AgGaSe2 (unclamped, in the basal plane) | measured | static permittivity 10